Reported measurements

## PbS
Experimental results
pressure derivative of the bulk modulus: 6.3

## TlSe (I4/mcm, polycrystal, TlSe type (TlSe I), 298 K)
Experimental results
pressure derivative of the bulk modulus: 4.7